Task: give the experimental result for ThO2 (1200 K).
Answer: thermal conductivity 3.12 W/(m K)